{"formula": "MgI2 (hexagonal, 298 K)", "source": "lab-measured", "formation enthalpy [kJ/mol]": -366.9}
{"formula": "HgO (yellow form, 298 K)", "source": "lab-measured", "formation enthalpy [kJ/mol]": -90.2}
{"formula": "ZrCl4 (298 K)", "source": "lab-measured", "formation enthalpy [kJ/mol]": -982.6}
{"formula": "AlCl3 (C2/m, monoclinic, D0_15 type, 298 K)", "source": "lab-measured", "formation enthalpy [kJ/mol]": -705.5}